Experimental results

| composition | resistivity [μΩ cm], experimental |
|---|---|
| TiAl (fused sample) | 48.5 |
| Al (Fm-3m, fcc, 99.5% purity, annealed 24 h at 300 C, 293 K) | 2.65 |